Experimental results

compound, source, standard entropy [J/(mol K)]
"Ba2SiO4 (orthorhombic, 298 K)", lab-measured, 177.8
NaOH (298 K), lab-measured, 64.2
"SiO2 (α, 298.15 K)", lab-measured, 41.8
"W (Im-3m, bcc, 298 K)", lab-measured, 33.6
"FeTiO3 (R-3, ilmenite, 298.15 K)", lab-measured, 108.63
Pb(IO3)2, lab-measured, 323
SiP (298 K), lab-measured, 32.6
"MnS (cubic, 298 K)", lab-measured, 80.3
S (rhombic), lab-measured, 32.06
VF3 (298.15 K), lab-measured, 97.1
NaHS (298.15 K), lab-measured, 82.8
"Ca3Al2Si3O12 (Ia-3d, grossular, assessed for consistency with phase equilibria, 298 K)", lab-measured, 255.15
"MgO (periclase, 298 K)", lab-measured, 26.951
"PdTe (hexagonal, 298 K)", lab-measured, 89.6
"NH4Cl (Pm-3m, CsCl type, 298 K)", lab-measured, 95
"BeF2 (quartz type, 298 K)", lab-measured, 53.35
BeO (298 K), lab-measured, 13.37
"Cr (Im-3m, A2 (bcc), 298 K)", lab-measured, 23.76
"MnCO3 (rhodochrosite, 298.15 K)", lab-measured, 98
La(OH)3, lab-measured, 117.8
ZnBr2 (298 K), lab-measured, 137
"NiFe2O4 (trevorite, 298 K)", lab-measured, 140.9
MgSO3 (298 K), lab-measured, 92
"MoO3 (MoO3 type, 298 K)", lab-measured, 77.8
Na2MoO4 (298 K), lab-measured, 159.4
Sb (298 K), lab-measured, 46
NaF (298 K), lab-measured, 51
"CaSe (Fm-3m, B1, 298.15 K)", lab-measured, 67
"MoCl4 (hexagonal, 298 K)", lab-measured, 201
"NH4I (cubic, 298 K)", lab-measured, 117.2
MgI2 (298 K), lab-measured, 129.7
"EuF3 (Pnma, orthorhombic, 298.15 K)", lab-measured, 107